Experimental results

Task: give the experimental result for Y2Fe14B.
Answer: Curie temperature 558 K

Task: give the experimental result for Ni2MnGa (approximate).
Answer: Curie temperature 376 K

Task: give the experimental result for CeFe(As0.5P0.5)O0.95F0.05 (Ce 4f moments, approximate).
Answer: Curie temperature 5 K

Task: give the experimental result for MnFe0.95P0.595Si0.33B0.075.
Answer: Curie temperature 282 K

Task: give the experimental result for Co (β (fcc)).
Answer: Curie temperature 1394 K

Q: What Curie temperature has been measured for Ni0.5Fe0.5?
A: 798 K.

Q: What Curie temperature has been measured for Y3Fe5O12 (Ia-3d, garnet)?
A: 559 K.

Task: give the experimental result for Gd5Ge2Si1.2Sn0.8 (first-order magneto-structural transition).
Answer: Curie temperature 172.7 K

Task: give the experimental result for FeCr1.4In0.6S4 (Fd-3m, spinel).
Answer: Curie temperature 145 K

Task: give the experimental result for NdFe10Cr2 (I4/mmm, ThMn12 type).
Answer: Curie temperature 530 K

Task: give the experimental result for GdPdIn (Fe2P type).
Answer: Curie temperature 102 K

Q: What Curie temperature has been measured for DyPt2Al3 (polycrystal, YPt2Al3 type)?
A: 10.8 K.